By experiment, one obtains for MnSeO4 (β, ZnSO4 type) a unit cell of b = 9.219 Å.
By experiment, one obtains for NH4H2PO4 (I-42d, H2_2 tetragonal) a unit cell of a = 7.502 Å, c = 7.554 Å.
Measurements on Mg2Sm7Si6O23(OH)3 (R3c) yield a unit cell of a = 10.62 Å, c = 36.8 Å.
By experiment, one obtains for NbAl3 (tetragonal) a unit cell of a = 5.427 Å, c = 8.584 Å.
By experiment, one obtains for Ba8Cu5.9Ge40.1 (Pm-3n, type-I clathrate, 298 K) a unit cell of a = 10.694 Å.
By experiment, one obtains for YBO3 (L-YBO3 (low-temperature, vaterite-type)) a unit cell of a = 11.314 Å, b = 6.54 Å, c = 9.55 Å.
Measurements on NH4CdCl3 (NH4CdCl3 type) yield a unit cell of a = 14.9 Å, b = 9 Å, c = 3.96 Å.
By experiment, one obtains for Zn0.98Fe0.02O (P63mc, powder, wurtzite) a unit cell of c = 5.209 Å.
By experiment, one obtains for Ba0.6Sr0.4TiO3 (Pm-3m, powder, cubic perovskite) a unit cell of a = 3.962 Å.
Measurements on BiNa (P4/mmm, L1_0) yield a unit cell of a = 3.46 Å, c = 4.8 Å.
Measurements on (NH4)2Se(S2O3)2(H2O)1.5 (orthorhombic) yield a unit cell of a = 20.58 Å, b = 9.24 Å, c = 12.5 Å.
By experiment, one obtains for Yb4S3(Si2O7) (tetragonal) a unit cell of a = 11.543 Å, c = 13.322 Å.
Measurements on LaHg3 (P63/mmc, MgCd3 type) yield a unit cell of a = 6.822 Å, c = 4.96 Å.
By experiment, one obtains for Bi2Sr2CaCu2O8 (orthorhombic, unspecified oxygen excess delta, sample with Tc 83 K) a unit cell of a = 5.407 Å, b = 5.415 Å, c = 30.874 Å.
Measurements on VC (Fm-3m, NaCl type) yield a unit cell of a = 4.15 Å.
Measurements on LuF3 (orthorhombic) yield a unit cell of a = 6.151 Å, b = 6.758 Å, c = 4.467 Å.
Measurements on CuI (F-43m, powder, γ, zincblende, 298 K) yield a unit cell of a = 6.034 Å.
Measurements on GaP (300 K) yield a unit cell of a = 5.449 Å.
By experiment, one obtains for BaCO3 (aragonite type) a unit cell of a = 8.835 Å.
By experiment, one obtains for TiCu (P4/nmm, B11) a unit cell of c = 5.887 Å.
Measurements on In6S7 (mP26) yield a unit cell of a = 9.09 Å, b = 3.89 Å, c = 17.7 Å.
Measurements on Fe2O3 (R-3c, α, 900 K) yield a unit cell of a = 5.067 Å, c = 13.829 Å.
Measurements on Bi2O3 (α) yield a unit cell of b = 8.16 Å.
By experiment, one obtains for PrFeAsO0.65 (P4/nmm, polycrystal, nominal oxygen content, actual deficiency likely smaller) a unit cell of a = 3.963 Å, c = 8.572 Å.